According to lab measurements, Cu (polycrystal, Cu section of composite wire, heat-treated at 720-740 C, approximate, 298 K) has a Vickers hardness of 60 kgf/mm².